Q: What Knoop hardness has been measured for Y2O3 (cubic, 25 g load)?
A: 660 kgf/mm².